Laboratory data

Experiment gives Si (in the infrared) a refractive index of 3.433.